Laboratory data

Experiments find that Mo3Al2C (β-Mn type, nominal composition) has a unit cell of a = 6.87 Å.
Experiment gives MgCa4Al4(PO4)6(OH)4(H2O)12 (montgomeryite, monoclinic) a unit cell of a = 10.02 Å.
Experiments find that LaRh3 (P63/mmc, CeNi3 type, low-temperature form) has a unit cell of a = 5.3 Å, c = 17.59 Å.
Experiments find that KBr has a unit cell of a = 6.58 Å.
Experiments find that RhNiAs (P4/nmm, tetragonal, Cu2Sb type) has a unit cell of a = 3.56 Å, c = 6.16 Å.
Experiments find that LaNbO4 (fergusonite) has a unit cell of a = 5.56 Å, b = 11.54 Å, c = 5.2 Å.
Experiments find that SiO2 (keatite) has a unit cell of a = 7.45 Å, c = 8.6 Å.
Experiment gives NiMgSb (fluorite-derived) a unit cell of a = 6.05 Å.